Experimental results

Si (donor, for interstitial carbon) | experimental | defect level above the valence band 0.28 eV
Ge (acceptor, for Cd) | experimental | defect level above the valence band 0.054 eV
GaN (acceptor, approximate, from donor-acceptor pair emission, for Zn) | experimental | defect level above the valence band 0.34 eV
GaAs (double acceptor, -/-- transition, for Ga antisite) | experimental | defect level above the valence band 0.23 eV